Measured properties

formula & method & unit cell \\
\hline
WP (orthorhombic) & experiment & a = 5.717 Å \\
Ca(OH)2 (P-3m1, CdI2 type) & experiment & a = 3.59 Å, c = 4.91 Å \\
CdTm4S7 (monoclinic) & experiment & a = 12.64 Å, b = 3.76 Å, c = 11.39 Å \\
NiAl (Pm-3m, CsCl type (B2)) & experiment & a = 2.886 Å \\
ZnTm2S4 (orthorhombic) & experiment & a = 7.734 Å, b = 13.227 Å, c = 6.263 Å \\
Li(N2H5)SO4 (orthorhombic, 298 K) & experiment & a = 9.929 Å, b = 8.973 Å, c = 5.181 Å \\
Cr3C2 & experiment & a = 11.47 Å, b = 5.545 Å, c = 2.83 Å \\
Li3As (P63/mmc, Na3As type) & experiment & a = 4.377 Å, c = 7.801 Å \\
CuLa3GeS7 (hexagonal) & experiment & a = 10.294 Å \\
Ru (293 K) & experiment & a = 2.704 Å, c = 4.281 Å \\
PbMo2O5(SeO3)2 (triclinic, 200 K) & experiment & a = 7.856 Å, b = 8.231 Å, c = 8.388 Å \\
ZrS2 (P-3m1, C6) & experiment & a = 3.663 Å, c = 5.827 Å \\
NaI (fcc, 298 K) & experiment & a = 6.473 Å \\
Pd2MnGe (Fm-3m, L2_1, additional phase present) & experiment & a = 6.174 Å \\
Mn2VO4 (Fd-3m, spinel, cation distribution parameter 0.2) & experiment & a = 8.575 Å \\
Zr0.93Mg0.07O1.93 (powder, tetragonal, pseudo-cubic fluorite-type cell, nominal composition, calcined at 1250 C, 17% monoclinic also present) & experiment & a = 5.093 Å, c = 5.128 Å \\